Laboratory data

When Ta0.55Rh0.45 (amorphous) is measured, the bulk modulus is 248 GPa.
Researchers measured Mg2SiO4 (Imma, polycrystal, wadsleyite, adiabatic, anhydrous, 300 K) and found that its bulk modulus is 170 GPa.
When InSb (F-43m, zincblende) is measured, the bulk modulus is 48 GPa.
Researchers measured Mg2Sn and found that its bulk modulus is 41 GPa.